Reported measurements

## CdSb (2e+15 carriers per cm³, undoped, p-type, 298 K)
Measured results
Seebeck coefficient: 100 μV/K

## Sb (rhombohedral, along c, 100 K)
Measured results
Seebeck coefficient: 6 μV/K

## Ni (older Pb reference scale, 80 K)
Measured results
Seebeck coefficient: -8.1 μV/K

## Zn (in the basal plane, 273 K)
Measured results
Seebeck coefficient: 2.1 μV/K

## Pt (80 K)
Measured results
Seebeck coefficient: 5.8 μV/K

## VO2 (high-temperature metallic, in the basal plane)
Measured results
Seebeck coefficient: -21.1 μV/K

## Ni (99.98% pure, 173 K)
Measured results
Seebeck coefficient: -12.1 μV/K

## Cr23C6
Measured results
Seebeck coefficient: -2.76 μV/K

## Re (1500 K)
Measured results
Seebeck coefficient: 1.8 μV/K

## YbAl3 (approximate value, 298 K)
Measured results
Seebeck coefficient: -90 μV/K

## Co2TiGe (300 K)
Measured results
Seebeck coefficient: -22 μV/K

## Bi2Te3 (film, 5e+19 carriers per cm³, n-type, compact polycrystalline PLD film, 298 K)
Measured results
Seebeck coefficient: -172.8 μV/K

## Mg2Si0.5Sn0.5 (polycrystal, 1.9e+20 carriers per cm³, n-type, Sb-doped, Mg excess, 298 K)
Measured results
Seebeck coefficient: -121 μV/K

## MoTe2 (P63/mmc, 2.6e+17 carriers per cm³, 2H, n-type, slightly Te-deficient, MoTe2-x with x 0.01-0.1, in the basal plane)
Measured results
Seebeck coefficient: -422 μV/K

## K
Measured results
Seebeck coefficient: -14 μV/K

## Co0.8Fe0.2Ge (P213, B20, 300 K)
Measured results
Seebeck coefficient: 28 μV/K